compound, source, defect level below the conduction band [eV]
Ge (for Pd), measured, 0.42
"GaN (electron trap, after 2 MeV proton irradiation, for Ga vacancy)", measured, 0.95
"Si (interstitial, deeper electron trap E2, for V)", measured, 0.45
"GaP (donor, approximate, for Te)", measured, 0.1
"SiC (film, 6H, tentative assignment, N-doped epitaxial layer, irradiated or implanted, for C vacancy)", measured, 0.51
"Ge (donor, rounded value given jointly for P, As and Sb, for P)", measured, 0.01
"GaP (isoelectronic trap, for Zn-O complex)", measured, 0.3
"C (diamond, donor, activation energy, for N)", measured, 1.7
"Si (electron trap, quenched, for Ni)", measured, 0.14
"SiC (P63mc, 6H, 0/+ transition, acceptor-like behaviour, semi-insulating, for carbon vacancy)", measured, 1.84
"BN (cubic, donor, activation energy, for Si)", measured, 0.24
"GaAs (double donor, first level (0/+), on-centre As on Ga site, for As antisite)", measured, 0.742